[experimental] LiCl (295 K): density = 2.068 g/cm³
[experimental] Pu (δ, fcc, pure Pu, stable between 592 and 724 K): density = 15.92 g/cm³
[experimental] Mn7(AsO4)2(OH)8 (P21/c, allactite, measured specific gravity): density = 3.83 g/cm³
[experimental] Ag3SbS3 (pyrargyrite, specific gravity of mineral): density = 5.85 g/cm³
[experimental] SiO2 (amorphous, film, CVD from SiH4 + O2 at 450 C, contains H): density = 2.1 g/cm³
[experimental] Mn (complex bcc, 293 K): density = 7.43 g/cm³
[experimental] USi: density = 10.598 g/cm³
[experimental] K3Bi (P63/mmc, hexagonal, calculated density): density = 2.98 g/cm³
[experimental] CdHo2S4 (Fd-3m, spinel, experimental): density = 5.28 g/cm³
[experimental] Fe3O4 (Fd-3m, magnetite, from specific gravity): density = 5.17 g/cm³
[experimental] Ba(Sm0.5Pa0.5)O3 (perovskite-type): density = 7.347 g/cm³
[experimental] Gd2B5 (monoclinic): density = 6.74 g/cm³
[experimental] Al4C3: density = 2.95 g/cm³
[experimental] Ag2In2GeS6 (monoclinic, calculated from X-ray cell): density = 4.653 g/cm³
[experimental] NI3(NH3): density = 3.5 g/cm³
[experimental] S (Fddd, orthorhombic, X-ray density, 298 K): density = 2.0671 g/cm³
[experimental] SiC (moissanite, hexagonal, 298 K): density = 3.218 g/cm³
[experimental] Co3(AsO4)2(H2O)8 (erythrite, printed as specific gravity): density = 3 g/cm³
[experimental] TiF3 (powder): density = 3 g/cm³
[experimental] Nd (one allotrope, not named, 293 K): density = 7 g/cm³
[experimental] Pu (γ (orthorhombic), 508 K): density = 17.14 g/cm³
[experimental] Rh (specific gravity relative to water, 293 K): density = 12.5 g/cm³
[experimental] Ca11(SiO4)4O2S (jasmundite): density = 3.03 g/cm³
[experimental] Au0.622Ag0.378: density = 15.9 g/cm³
[experimental] CaBe(PO4)(OH) (P21/c, hydroxyl-herderite, calculated from unit cell): density = 2.94 g/cm³
[experimental] LaB6: density = 4.7 g/cm³
[experimental] Be2SiO4: density = 2.96 g/cm³
[experimental] KBaBP2O8 (I-42d, X-ray density, 298 K): density = 3.378 g/cm³
[experimental] FeCO3 (siderite, specific gravity of mineral): density = 3.85 g/cm³
[experimental] PbSnF4 (P4/nmm, tetragonal): density = 6.57 g/cm³
[experimental] NaCrSi2O6 (C2/c, ureyite, synthetic, hydrothermal at 20 kbar): density = 3.6 g/cm³
[experimental] Na2SO4 (orthorhombic): density = 2.664 g/cm³